{"formula": "MnSi (P213, B20, helimagnetic ordering)", "source": "experimental", "Curie temperature [K]": 30}
{"formula": "DyZn", "source": "experimental", "Curie temperature [K]": 140}
{"formula": "Ni0.975Co0.04Fe1.985O3.995 (ceramic)", "source": "experimental", "Curie temperature [K]": 895}
{"formula": "ThCo3Fe2", "source": "experimental", "Curie temperature [K]": 690}
{"formula": "Gd3Rh2 (polycrystal, Y3Rh2 type)", "source": "experimental", "Curie temperature [K]": 51}
{"formula": "Ni (Fm-3m, fcc)", "source": "experimental", "Curie temperature [K]": 631}
{"formula": "LuFe4B", "source": "experimental", "Curie temperature [K]": 586}
{"formula": "Fe80B10P10 (amorphous)", "source": "experimental", "Curie temperature [K]": 640}
{"formula": "(Bi0.96Fe0.04)2Te3 (approximate, bulk Fe-doped)", "source": "experimental", "Curie temperature [K]": 12}
{"formula": "Gd3Fe5O11.4F0.6 (Ia-3d, garnet)", "source": "experimental", "Curie temperature [K]": 528}
{"formula": "La0.67Sr0.33MnO3 (approximate value, x about 1/3)", "source": "experimental", "Curie temperature [K]": 380}
{"formula": "Gd5Si2Ge2 (polycrystal, as-cast, first-order magnetostructural transition, zero field)", "source": "experimental", "Curie temperature [K]": 277}
{"formula": "Ho0.5Tb0.5 (helix to planar ferromagnet)", "source": "experimental", "Curie temperature [K]": 80}
{"formula": "Fe78Si9B13 (amorphous)", "source": "experimental", "Curie temperature [K]": 708}
{"formula": "Nd2Mo2O7 (pyrochlore, Mo sublattice ordering, approximate)", "source": "experimental", "Curie temperature [K]": 93}
{"formula": "La0.7Sr0.3Mn0.97Ni0.03O3", "source": "experimental", "Curie temperature [K]": 347}
{"formula": "Gd0.54V0.46 (amorphous)", "source": "experimental", "Curie temperature [K]": 105}
{"formula": "ThCoFe4", "source": "experimental", "Curie temperature [K]": 695}
{"formula": "UPS (P4/nmm, ZrSiS type)", "source": "experimental", "Curie temperature [K]": 118}
{"formula": "Ni2Mn1.36Co0.04In0.6 (polycrystal, austenite, austenite phase, transforms to martensite on cooling)", "source": "experimental", "Curie temperature [K]": 332}
{"formula": "DyCu3Fe4O12 (perovskite, ferrimagnetic, approximate)", "source": "experimental", "Curie temperature [K]": 240}
{"formula": "Eu3S4", "source": "experimental", "Curie temperature [K]": 4.25}
{"formula": "Ni2MnGa0.725Fe0.275 (coincides with martensitic transition)", "source": "experimental", "Curie temperature [K]": 395}
{"formula": "Fe0.5Ni0.5", "source": "experimental", "Curie temperature [K]": 790}